composition	band gap (experimental) [eV]
InN (P63mc, film, 1.2e+18 carriers per cm³, wurtzite, n-type, carrier-renormalized gap, Burstein-Moss shift removed by line-shape analysis, spectroscopic ellipsometry, 298 K)	0.62
CdS	2.49
PbS (Fm-3m, rock salt)	0.4
Bi2Te2Se (maximum of Bi2Te3-Bi2Se3 alloy series, near this composition)	0.29
ZnO (P63mc, wurtzite, 4 K)	3.44
InAs (direct, at cryogenic temperature)	0.41
LiNbO3 (indirect, optical absorption, 6 K)	4.19
GaN	3.5
AlSb (indirect, 0 K)	1.65
GaN (300 K)	3.4
GaAs0.6P0.4 (approximate value)	1.9
FeSi	0.05
Si3N4 (amorphous, stoichiometric)	5.0
Tl2Ga2GeSe6 (tetragonal)	2.05
Cu2FeSnS4 (film, sprayed and sulfurized)	1.46
In0.65Ga0.35Sb	0.25